Values from experiment

VBr2 | experimental | magnetic order antiferromagnetic
Cr2Ge2Te6 (few-layer and layered van der Waals crystal) | experimental | magnetic order ferromagnetic
Mn3Zn0.99N (polycrystal, antiperovskite) | experimental | magnetic order antiferromagnetic
Co (strong itinerant-electron ferromagnet) | experimental | magnetic order ferromagnetic